Values from experiment

compound, source, core-level binding energy [eV]
"HgSO4 (4f7/2, for Hg)", measured, 100.6
"Li (bcc, 1s, bulk component, for Li)", measured, 54.906
"Tm (4p3/2, for Tm)", measured, 332.6
"Cu0.1Pd0.9 (2p1/2, for Cu)", measured, 951.2
"Y2O3 (3d5/2, oxide grown on metal, for Y)", measured, 157.5
"FeS2 (Pa-3, pyrite, 2p3/2, FeS2 component of air-oxidized surface, C 1s at 284.6 eV, for Fe)", measured, 707.7
"SiC (powder, Si 2p, powder treated at pH 3.5, for Si)", measured, 100.3
"V (2p3/2, for V)", measured, 512
"Ta (4f7/2, for Ta)", measured, 21.7
"As (3p3/2, for As)", measured, 141.2
"NaF (Na 1s, for Na)", measured, 1071
"Ni (film, 2p3/2, in mixed tribofilm, for Ni)", measured, 853
"Sr (N1, for Sr)", measured, 38
"TiO2 (I41/amd, film, anatase, Ti 3p, for Ti)", measured, 37.9
"As (3s, for As)", measured, 204
"SnO2 (3d5/2, C 1s set at 284.9 eV, for Sn)", measured, 486.3
"Si (2p, for Si)", measured, 99.1
"Cu (3p, Ni Fermi edge zero, for Cu)", measured, 75.14
"B7O (hexagonal, 1s, middle of three components, for B)", measured, 188.56
"FeSO4 (1s, species in wear transfer film, C 1s at 284.8 eV, for O)", measured, 532.4
"NaNO3 (N 1s, referenced to C 1s = 284.6 eV, for N)", measured, 407
"Si (2p3/2, bulk line, for Si)", measured, 99.3
"C (polycrystal, graphite, 1s, sp2 component from peak fitting, oxygen-containing CVD graphite, for C)", measured, 284.5
"Cu0.6Pd0.4 (2p3/2, for Cu)", measured, 931.6